{"formula": "EuSe (Fm-3m, NaCl type, ferromagnetic below this, antiferromagnetic above up to 4.6 K)", "source": "measured", "Curie temperature [K]": 2.8}
{"formula": "Fe0.642Ni0.310Co0.048 (annealed)", "source": "measured", "Curie temperature [K]": 503}